composition & method & unit cell \\
\hline
NaWO3 (cubic) & experiment & a = 3.838 Å \\
Mg2Al4Si5O18 (powder, cordierite, 298 K) & experiment & a = 9.784 Å, c = 9.349 Å \\
KTbO2 (R-3m, powder, α-NaFeO2 type) & experiment & a = 3.49 Å, c = 18.61 Å \\
CuCr2O4 (spinel, face-centred spinel cell) & experiment & a = 8.532 Å \\
SiO2 (low quartz, 298 K) & experiment & a = 4.913 Å, c = 5.405 Å \\
CuMgAs (P4/nmm, Cu2Sb type) & experiment & a = 3.95 Å, c = 6.22 Å \\
ZrO2 (P42/nmc, tetragonal, along c, 298 K) & experiment & c = 5.177 Å \\
Nb2O5 (TT, pseudo-hexagonal) & experiment & c = 3.93 Å \\
Pb9Sb22S42 (zinkenite) & experiment & c = 8.625 Å \\
IrSn1.5Te1.5 (trigonal) & experiment & a = 13.183 Å \\
Na2Ca4Al10Si26O72(H2O)28 (stilbite) & experiment & a = 13.64 Å, b = 18.24 Å, c = 11.27 Å \\
CdPd(CN)6 (Fm-3m, cubic face-centered) & experiment & a = 10.911 Å \\